Laboratory data

As measured, TiO2 (I41/amd, film, anatase, indirect, sol-gel film annealed at 500 C, UV-vis absorption Tauc plot) is found to have an optical gap of 3.2 eV.

As measured, C (amorphous, tetrahedral amorphous carbon, approximate) is found to have an optical gap of 3.0 eV.

Zn0.893Cd0.107O (film, ZnO structure, direct-gap extrapolation, transmittance) was studied experimentally, and its optical gap equals 3.25 eV.

InGaZn2O5 (amorphous, film, nominal target composition, film Zn content differs, Tauc plot, 298 K) was studied experimentally, and its optical gap equals 2.95 eV.